Values from experiment

When SmAlO3 (Pnma) is measured, the static permittivity is 19. When Be3Al2Si6O18 (beryl, at radio frequency, in the basal plane) is measured, the static permittivity is 6.59. When BaTiO3 (along [100]) is measured, the static permittivity is 4000. Researchers measured Ba2Sr3Nb4O15 (ceramic, at microwave frequencies) and found that its static permittivity is 51. When HFeO2 (goethite, mineral, radio to microwave frequency) is measured, the static permittivity is 12. When ZnTe (F-43m, zincblende, 300 K) is measured, the static permittivity is 9.7. When PbZr0.2Ti0.8O3 (film, at 1 kHz, epitaxial film, along [001]) is measured, the static permittivity is 230. Researchers measured Bi4Ge3O12 and found that its static permittivity is 16. When MnWO4 (eps33 component, 5-500 kHz, 298 K) is measured, the static permittivity is 16.5. When KBr (cubic, 10^2 to 10^10 Hz, 360 K) is measured, the static permittivity is 4.97. When Sr(La0.5Ta0.5)O3 (ceramic, at 8.4 GHz) is measured, the static permittivity is 27.1. When CdS (unclamped, along c) is measured, the static permittivity is 10.33. Researchers measured KH2PO4 (at 10 MHz, along a, 298 K) and found that its static permittivity is 44.3. When SiO2 (quartz, in the basal plane, 300 K) is measured, the static permittivity is 4.3. Researchers measured N2O4 (solid, at 375 MHz, 233 K) and found that its static permittivity is 2.6. When Ca10(PO4)6F2 (apatite, along c) is measured, the static permittivity is 7.62. When Ga2O3 (film, β, at 1 MHz, 30 nm MOCVD film, annealed at 900 °C) is measured, the static permittivity is 10.9. Researchers measured Ba0.6Sr0.4TiO3 (ceramic, cubic, 298 K) and found that its static permittivity is 1200. When Sr3TaGa3Si2O14 (P321, langasite type, along a, 298 K) is measured, the static permittivity is 11.8. When BaTiO3 (film, sol-gel film, 580 nm thick) is measured, the static permittivity is 1000. Researchers measured CdSe and found that its static permittivity is 9. Researchers measured KI (Fm-3m, NaCl structure, at 1.6 kHz, 298 K) and found that its static permittivity is 4.89. When Ba2NaNb5O15 (orthorhombic, tungsten bronze type, along a, 298 K) is measured, the static permittivity is 238. When Bi0.5Pb0.5Gd0.075Fe0.425Ti0.5O3 (ceramic, tetragonal perovskite, at 10 kHz, 298 K) is measured, the static permittivity is 208.54.